Laboratory data

| formula | resistivity [μΩ cm], experimental |
|---|---|
| TiC (face centered cubic, 293 K) | 60 |
| Ti (ideal part, residual resistivity subtracted, 77 K) | 4.45 |